In the laboratory, LiBO2 (298 K) shows a density of 2.223 g/cm³.
According to lab measurements, SiO2 (low cristobalite (α), tetragonal) has a density of 2.33 g/cm³.
According to lab measurements, Ir (290 K) has a density of 22.39 g/cm³.
In the laboratory, NbO2F (cubic, 298 K) shows a density of 4 g/cm³.
In the laboratory, Cs2UCl6 shows a density of 4.04 g/cm³.
According to lab measurements, LuAlO3 (doped with 0.5% Ce) has a density of 8.34 g/cm³.
In the laboratory, FeB49 (theoretical density) shows a density of 2.35 g/cm³.
According to lab measurements, TaN has a density of 13.7 g/cm³.
According to lab measurements, LaSc3(BO3)4 has a density of 3.8 g/cm³.
In the laboratory, (ZrO2)0.83(Y2O3)0.17 shows a density of 5.8204 g/cm³.
According to lab measurements, AlSb (F-43m, sphalerite) has a density of 4.218 g/cm³.
According to lab measurements, HoAl2 has a density of 6.095 g/cm³.